When In (mean over temperature range, 273 to 373 K) is measured, the heat capacity is 27.4 J/(mol K).

Researchers measured KMg3AlSi3O10(OH)2 (phlogopite, natural mica) and found that its heat capacity is 361 J/(mol K).

When FeO (273 K) is measured, the heat capacity is 50.84 J/(mol K).

When C (Fd-3m, polycrystal, diamond) is measured, the heat capacity is 6.31 J/(mol K).

Researchers measured Fe (Im-3m, α, 298.15 K) and found that its heat capacity is 25.08 J/(mol K).

When Co (300 K) is measured, the heat capacity is 24.6 J/(mol K).

When Nb2C (300 K) is measured, the heat capacity is 60.54 J/(mol K).

When Mg (hcp, 298 K) is measured, the heat capacity is 24.91 J/(mol K).

Researchers measured Hf (α hexagonal) and found that its heat capacity is 25.7 J/(mol K).

Researchers measured Ti (commercially pure, grade 2, 298 K) and found that its heat capacity is 24.8 J/(mol K).

When W (approximate value, 294 K) is measured, the heat capacity is 24.6 J/(mol K).

Researchers measured Sm2(SO4)3(H2O)8 (C2/c, monoclinic, 298 K) and found that its heat capacity is 606.8 J/(mol K).

When As (amorphous, mean over range, 294 to 338 K) is measured, the heat capacity is 23.8 J/(mol K).

When Au (298.15 K) is measured, the heat capacity is 25.418 J/(mol K).

Researchers measured HgI2 (291 K) and found that its heat capacity is 75 J/(mol K).

When Zn (single value tabulated for 0-400 C) is measured, the heat capacity is 24.8 J/(mol K).

When SrSO4 (celestine, mean over the temperature range, 291 to 324 K) is measured, the heat capacity is 104 J/(mol K).

When Mg(OH)2 (P-3m1, brucite, 298.15 K) is measured, the heat capacity is 77.22 J/(mol K).

Researchers measured Rh (298.15 K) and found that its heat capacity is 25.56 J/(mol K).

When Ni (Fm-3m, fcc, 293 K) is measured, the heat capacity is 26 J/(mol K).

Researchers measured UO2SO4 (298 K) and found that its heat capacity is 145.2 J/(mol K).

When Na2O (γ, 298.15 K) is measured, the heat capacity is 69.103 J/(mol K).

Researchers measured B4C (298 K) and found that its heat capacity is 53.37 J/(mol K).

When Ge (293 K) is measured, the heat capacity is 22 J/(mol K).

When Ag3AsS3 (R3c, proustite, 298 K) is measured, the heat capacity is 164.7 J/(mol K).

Researchers measured EuO (Fm-3m) and found that its heat capacity is 48.74 J/(mol K).

Researchers measured Ag (300 K) and found that its heat capacity is 25.27 J/(mol K).

Researchers measured KNO3 (273 K) and found that its heat capacity is 87.63 J/(mol K).

When Y3Al5O12 (garnet, 298 K) is measured, the heat capacity is 348 J/(mol K).

Researchers measured ZrBr3 (P63/mcm, hexagonal, 298 K) and found that its heat capacity is 99.5 J/(mol K).

When SiO2 (quartz, mean over the range, 273 to 373 K) is measured, the heat capacity is 48 J/(mol K).

When Sm2O3 (ceramic, 300.76 K) is measured, the heat capacity is 114.9 J/(mol K).